Experimental results

formula, source, density [g/cm³]
"LiH (Fm-3m, rock-salt)", experimental, 0.8
"NaCaAlF6(H2O) (thomsenolite, 298 K)", experimental, 2.981
Pt(NH3)2Cl4 (trans isomer), experimental, 3.3
"AsSbS3 (P21/c, getchellite, from X-ray cell)", experimental, 4.02
"ThN (Fm-3m, B1)", experimental, 11.91
CaAl2Si2O8(H2O)4 (gismondine), experimental, 2.2
Mn2Hg5 (Mn2Hg5 type), experimental, 12.85
"MnAl6 (Cmcm, contains slight Zn, Zn0.03Mn0.96Al6)", experimental, 3.27
"ZnGa2S4 (defect chalcopyrite or defect stannite, 298 K)", experimental, 3.7
Ni (electroformed), experimental, 8.88
"SiC (P63mc, 6H, 300 K)", experimental, 3.211
"Pb2V2Se2O11 (triclinic, from X-ray cell)", experimental, 5.914
"Sm3Fe26.7V2.3 (C2/m, powder)", experimental, 7.831
"Tl2Se (P4/n, tetragonal)", experimental, 9.05
"Ta (commercially pure, 298 K)", experimental, 16.6
Mg3Al2Si3O12 (pyrope), experimental, 3.58
"Bi0.95Pr0.05FeO3 (ceramic, X-ray density, nominal composition, minor impurity phases present)", experimental, 8.32
CdSeO4(H2O)2 (Pbca), experimental, 3.632
"K2B4O7(H2O)4 (orthorhombic, given as specific gravity)", experimental, 1.919
AuSb2 (cubic), experimental, 9.98
Cd2Ge7O16 (P-4b2), experimental, 5.6
"Ag9SbS6 (polybasite, synthetic, copper-free, specific gravity)", experimental, 6.352
Pb (bulk metal), experimental, 11.3
"Cu (approximate, 298 K)", experimental, 8.95
CeB6, experimental, 4.797
Cu3AsS3.25 (tennantite), experimental, 4.62
"Be3Al2Si6O18 (P6/mcc, beryl, 298 K)", experimental, 2.698
"LaSBr (Pbca, CeSI type, orthorhombic)", experimental, 4.72
"CrUS3 (Pnma, ScYS3 type, directly measured, not X-ray density)", experimental, 6.5
"Hg5In2Te8 (cubic, sphalerite type, calculated from lattice parameter)", experimental, 7.4069
"Mo2C (hexagonal, theoretical (X-ray) density)", experimental, 9.2
"Bi0.85La0.15FeO3 (ceramic, X-ray density, nominal composition, minor impurity phases present)", experimental, 8.17